Reported measurements

Task: give the experimental result for C (Fd-3m, diamond, optical).
Answer: refractive index 2.4

Task: give the experimental result for TiO2 (P42/mnm, at 580 nm, rutile, along c).
Answer: refractive index 2.9

Q: What refractive index has been measured for CaF2 (at 2000 nm, 298 K)?
A: 1.4.

Q: What refractive index has been measured for Mg3(PO4)2(H2O)8 (C2/m, at 589 nm, bobierrite, middle principal value)?
A: 1.5.

Task: give the experimental result for Ca(UO2)2(PO4)2(H2O)8 (at 589 nm, middle principal value).
Answer: refractive index 1.6

Task: give the experimental result for TeO2 (at 589.3 nm, paratellurite, in the basal plane).
Answer: refractive index 2.3

Q: What refractive index has been measured for NH4H2PO4 (in the basal plane)?
A: 1.5.

Task: give the experimental result for Nd(NO3)3(H2O)6 (at 589 nm, middle principal value).
Answer: refractive index 1.5

Task: give the experimental result for Ca2Al2V(SiO4)3(OH) (at 589 nm, mukhinite, greatest principal value).
Answer: refractive index 1.8

Q: What refractive index has been measured for CaSO4 (at 589 nm, anhydrite, orthorhombic)?
A: 1.6.

Task: give the experimental result for AgBr (at 781 nm).
Answer: refractive index 2.2

Q: What refractive index has been measured for Co3(AsO4)2(H2O)8 (C2/m, at 589 nm, erythrite, least principal value)?
A: 1.6.